Measured properties

| composition | unit cell, lab-measured |
|---|---|
| NiP2 (NiP2 type, monoclinic) | a = 6.369 Å |
| Np (β, tetragonal, 585 K) | a = 4.895 Å, c = 3.386 Å |